Experimental results

Ni (zero-temperature intercept of linear fit in T) | measured | work function 4.89 eV